Values from experiment

When CoCO3 (with weak ferromagnetism) is measured, the magnetic order is antiferromagnetic.
When Fe1.1Al0.9 is measured, the magnetic order is ferromagnetic.